Values from experiment

- LiNbO3 (along a): longitudinal speed of sound (experimental) 6.57 km/s